Laboratory data

In the laboratory, BaFe1.6Cr0.4As2 (I4/mmm, powder, ThCr2Si2 type, tetragonal, 298 K) shows a unit cell of a = 3.968 Å, c = 13.167 Å.

According to lab measurements, RbMnF4 (monoclinic, 298 K) has a unit cell of a = 7.822 Å.

In the laboratory, LaClH0.98 (R-3m, ZrBr type) shows a unit cell of a = 4.098 Å, c = 27.568 Å.

In the laboratory, Li3N (hexagonal) shows a unit cell of a = 3.658 Å, c = 3.882 Å.